CeRuSiH is a metal (Eg = 0 eV).

Consider LaH3, which has an energy gap of about 1.87 eV.